Measurements on KF (Fm-3m, sodium chloride structure) yield a Schottky defect formation energy of 262 kJ/mol.